CeNi₅ has a band gap of 0 eV. It is a metal.

Cu0.9Ni0.1 has no band gap: it is a metal.